{"formula": "AlSb (0 K)", "source": "experimental", "band gap [eV]": 1.7}
{"formula": "In0.47Ga0.53As (direct, lattice-matched to InP, photodetection threshold)", "source": "experimental", "band gap [eV]": 0.75}